## ZrO2
Measured results
Young's modulus: 253 GPa

## BN (ceramic, hexagonal, hot-pressed, perpendicular to pressing direction, 298 K)
Measured results
Young's modulus: 33.8 GPa

## CdTe (F-43m, (110) face, zincblende, along [001])
Measured results
Young's modulus: 23.4 GPa

## Fe (maximum over crystal directions)
Measured results
Young's modulus: 284 GPa

## Mn (α)
Measured results
Young's modulus: 191 GPa

## Ni
Measured results
Young's modulus: 225 GPa

## Al (polycrystal, drawn wire, 293 K)
Measured results
Young's modulus: 70 GPa

## Zn (polycrystal, commercially pure, fine-grained, 298 K)
Measured results
Young's modulus: 108.4 GPa

## Rh (99% purity, 773 K)
Measured results
Young's modulus: 336 GPa

## Cr3C2 (Pnma, Cr3C2 type)
Measured results
Young's modulus: 386 GPa

## Nb (Im-3m, bcc)
Measured results
Young's modulus: 111 GPa

## Ta (isotropic)
Measured results
Young's modulus: 185.7 GPa